Experimental results

Sm2Zr2O7 (298 K) by measurement -> formation enthalpy -4130 kJ/mol
K2Si2O5 (298 K) by measurement -> formation enthalpy -2508.7 kJ/mol
PbSe (298 K) by measurement -> formation enthalpy -102.9 kJ/mol
MgSiO3 (enstatite, 298 K) by measurement -> formation enthalpy -1546.8 kJ/mol
IrO2 by measurement -> formation enthalpy -249.4 kJ/mol
BeO (from combustion enthalpy of the element) by measurement -> formation enthalpy -611 kJ/mol
NaHSeO3(H2O)3 (298.15 K) by measurement -> formation enthalpy -1642.5 kJ/mol
ZrI2 (298 K) by measurement -> formation enthalpy -259.41 kJ/mol